Experimental results

compound	core-level binding energy (experimental) [eV]
NiO (2p3/2, approximate, referenced to C 1s = 284.6 eV, for Ni)	854.5
Ge (2p1/2, from valence band top, for Ge)	1248.1
MoSe2 (film, 3d, layer formed between CuInSe2 and Mo, for Se)	54.5
HfO2 (film, O 1s, thin film on Ge, scale calibrated to Ge 3d at 29.4 eV, for O)	529.5
La (4p1/2, for La)	210
Ba0.9Ca0.1Mn0.7Cu0.3O3 (Cu 2p3/2, deconvoluted Cu(II) strong-interaction component, nominal composition, for Cu)	933.3
NaH2PO2 (1s, for Na)	1071.1
Ca (3p1/2, for Ca)	26.5
Au (4f5/2 (N6), for Au)	87.3
K2Pd(SCN)4 (3d5/2, for Pd)	337
Ra (4f5/2, for Ra)	299
SnO (3d5/2, for Sn)	486.7
BaCO3 (O 1s, for O)	532.2
Ag2O (powder, 3d5/2, for Ag)	367.8
Ag (film, 3d5/2, bulk component, Ag on Pd, mean of anneals at 300-573 K, for Ag)	368.33
Ce (4p1/2, for Ce)	223.3